composition	formation enthalpy (measured) [kJ/mol]
HBO2 (I, 298.15 K)	-802.8
V2O3 (298 K)	-1226
AlH3	-11.4
U3As4 (298.15 K)	-720